Values from experiment

Tl7Pb22As55S108 (heptasartorite) by measurement -> monoclinic angle β 102.06 °
LiMnO2 (powder, monoclinic) by measurement -> monoclinic angle β 115.9 °
PbSiO3 (monoclinic) by measurement -> monoclinic angle β 113.12 °
KMg3AlSi3O10F2 (fluorophlogopite, 298 K) by measurement -> monoclinic angle β 100.08 °